Reported measurements

According to lab measurements, NiSeO4 (Cmcm, orthorhombic) has a Néel temperature of 27 K.